Measurements on SrMoO4 (Hill average from single-crystal elastic constants) yield a longitudinal speed of sound of 5.079 km/s.
Measurements on TiO2 (P42/mnm, rutile, along [001]) yield a longitudinal speed of sound of 10.65 km/s.
Measurements on Ag3AsS3 (along [001]) yield a longitudinal speed of sound of 2.65 km/s.
Measurements on HoRh4B4 (polycrystal) yield a longitudinal speed of sound of 5.4 km/s.